Task: give the experimental result for PbS (highest observed, 77 K).
Answer: electron mobility 1.1 m²/(V s)

Q: What electron mobility has been measured for GaAs (low-doped bulk, approximate, 298 K)?
A: 0.7 m²/(V s).

Task: give the experimental result for Hg0.788Cd0.212Te (1.6e+15 carriers per cm³, n-type, 4.2 K).
Answer: electron mobility 8.6 m²/(V s)

Q: What electron mobility has been measured for Hg0.73Cd0.27Te (film, 1.6e+15 carriers per cm³, n-type, Bi-doped, 500 C preanneal and 200 C Hg-saturated anneal, Hall, 77 K)?
A: 7.8 m²/(V s).

Q: What electron mobility has been measured for Hg0.8Cd0.2Te (n-type, low-mobility sample, 77 K)?
A: 6.4 m²/(V s).

Task: give the experimental result for InP (intrinsic).
Answer: electron mobility 0.47 m²/(V s)

Q: What electron mobility has been measured for Bi2Te3 (carrier concentration from 77 K Hall data, in the basal plane, Hall, 293 K)?
A: 0.12 m²/(V s).

Q: What electron mobility has been measured for CdTe (4.3e+13 carriers per cm³, n-type, high purity, 63 K)?
A: 2.5 m²/(V s).